Cu2ZnSnS4 (powder, 2p1/2, ball-milled powder, for Cu) | measured | core-level binding energy 951.4 eV